Measured properties

When ZnS (film) is measured, the unit cell is c = 6.25 Å. When Na7Th6F31 (R-3, Na7Zr6F31 type, rhombohedral, hexagonal axes, along c) is measured, the unit cell is c = 9.912 Å. Researchers measured U2Fe3Si (P63/mmc, MgZn2 type) and found that its unit cell is a = 5.145 Å, c = 7.717 Å. When PdTe (P63/mmc, NiAs type) is measured, the unit cell is a = 4.135 Å, c = 5.674 Å. Researchers measured BiVO4 and found that its unit cell is a = 5.195 Å, b = 11.701 Å, c = 5.098 Å. When K4Al2Nb11O20.8F0.2 (I4/mmm, F content approximate) is measured, the unit cell is a = 8.786 Å, c = 12.637 Å. Researchers measured SrC2 (I4/mmm, CaC2 type, tetragonal) and found that its unit cell is a = 4.11 Å, c = 6.68 Å. When NiFeAlO4 (annealed) is measured, the unit cell is a = 8.195 Å. When YBa2(Cu0.995Co0.005)3O6 (polycrystal, tetragonal 123, nitrogen-annealed, nominal oxygen content 6) is measured, the unit cell is a = 3.864 Å, c = 11.782 Å. When CoPt (tP4) is measured, the unit cell is a = 3.806 Å. Researchers measured Fe5Zn21 (Γ, γ-brass) and found that its unit cell is a = 8.98 Å. When BaSe2 (ThC2 type) is measured, the unit cell is a = 9.82 Å, b = 4.929 Å, c = 9.335 Å. When NdCrTiO5 is measured, the unit cell is a = 7.56 Å, b = 8.67 Å, c = 5.8 Å. When Ti3Co20B6 (Fm-3m, 298 K) is measured, the unit cell is a = 10.526 Å. Researchers measured Ho2S3 (δ) and found that its unit cell is c = 10.128 Å. Researchers measured WB2 (P6/mmm, AlB2 type) and found that its unit cell is a = 3.02 Å, c = 3.05 Å. When Rb2MnGe3Se8 (orthorhombic) is measured, the unit cell is a = 7.581 Å, b = 12.497 Å, c = 17.58 Å. When MgO (Fm-3m, powder, cubic, minor phase in multiphase phosphor) is measured, the unit cell is a = 4.211 Å. When La4Si2O7Se3 (tetragonal) is measured, the unit cell is a = 12.285 Å, c = 14.699 Å. When H2S2O7 is measured, the unit cell is a = 12.955 Å, b = 13.705 Å, c = 13.164 Å. When TbCu2Si2 (I4/mmm, powder, ThCr2Si2 type, 300 K) is measured, the unit cell is a = 3.977 Å, c = 9.962 Å. Researchers measured CdIn2O4 (Fd-3m, powder, spinel) and found that its unit cell is a = 9.166 Å. When RuEu1.5Ce0.5Sr2Cu2O10 (I4/mmm, powder, Ru-1222, tetragonal, oxygen-deficient, O10-delta) is measured, the unit cell is a = 3.846 Å, c = 28.72 Å. When Y0.8Ca0.2Ba2Cu3O6 (ceramic, tetragonal, deoxygenated in nitrogen, oxygen content estimated 6.0-6.2, 298 K) is measured, the unit cell is a = 3.849 Å, c = 11.818 Å.